Measured properties

Task: give the experimental result for WC (hexagonal).
Answer: microindentation hardness 17 GPa

Q: What microindentation hardness has been measured for OsB1.6 (298 K)?
A: 18 GPa.

Q: What microindentation hardness has been measured for TiC (film, 50 g load, CVD coating on WC-6%Co, CH4 flow 140 cm3/min)?
A: 26 GPa.

Task: give the experimental result for C0.9H0.1 (amorphous, film, a-C:H, r.f. plasma from benzene, 1500 V bias, sp3/sp2 1.3).
Answer: microindentation hardness 37 GPa

Task: give the experimental result for Cr2AlC (MAX phase, average over Vickers, Berkovich and spherical tips on two orthogonal surfaces).
Answer: microindentation hardness 9 GPa

Q: What microindentation hardness has been measured for TaC (fcc)?
A: 20 GPa.

Task: give the experimental result for GaN (300 K).
Answer: microindentation hardness 12 GPa

Task: give the experimental result for TiN (cubic).
Answer: microindentation hardness 21 GPa

Task: give the experimental result for OsSi (1 N load).
Answer: microindentation hardness 14 GPa

Task: give the experimental result for MoSi2 (load 0.5 N, 293 K).
Answer: microindentation hardness 12 GPa

Q: What microindentation hardness has been measured for ZnGeP2?
A: 8.1 GPa.

Task: give the experimental result for Al6Si2O13 (mullite, 295 K).
Answer: microindentation hardness 15 GPa